Laboratory data

Researchers measured Ti2AlN (211 MAX phase, sample b, 298 K) and found that its thermal conductivity is 34 W/(m K).
When Cu0.787Ni0.213 (composition converted from wt%, 293 K) is measured, the thermal conductivity is 35.1 W/(m K).
Researchers measured Si3N4 (ceramic, hot-pressed) and found that its thermal conductivity is 24 W/(m K).
When MgO (ceramic, 1273 K) is measured, the thermal conductivity is 6.7 W/(m K).